KPb2Br5 (E_g = 4.12 eV) is a wide-gap material.

The gap in CuTeBr amounts to 1.4 eV.